{"formula": "Bi0.805Sb0.195 (thermal gap, from low-temperature resistance, resistance vs temperature)", "source": "experimental", "band gap [eV]": 0.011}